Values from experiment

formula, source, heat capacity [J/(mol K)]
"TaC0.84 (Fm-3m, B1, disordered carbon vacancies, 300 K)", experimental, 34.91
PbTe, experimental, 50.7
Li (298 K), experimental, 24.1
Se (298 K), experimental, 24.89
"W (mean over temperature range, 293 to 373 K)", experimental, 25.7
"SiO2 (tridymite, 298.15 K)", experimental, 44.6
"ZrSiO4 (zircon, 298 K)", experimental, 98.4
Rh (298.15 K), experimental, 24.5
Ru, experimental, 23.2
Fe3C (298.15 K), experimental, 105.87
"NiF2 (P42/mnm, 298 K)", experimental, 64.03
C (diamond), experimental, 5.89
BeAl6O10 (298 K), experimental, 261.92
WO3 (298.15 K), experimental, 73.139
ZnSb (298 K), experimental, 52.05
Na2CO3(H2O)10 (solid), experimental, 511
Na2O (298 K), experimental, 69.1
"MgSiO3 (Pbca, orthoenstatite, from fit to calorimetric data, 298 K)", experimental, 82.2
"Zr (mean over 0 to 100 °C, 273 to 373 K)", experimental, 25.5
Zn3N2 (298 K), experimental, 107.5
"Cr (listed as c_v, 293 K)", experimental, 22.9
Fe2TiO4 (298 K), experimental, 142.3
CoSi2 (298.15 K), experimental, 65.47
"Pb (fcc, 298 K)", experimental, 26.48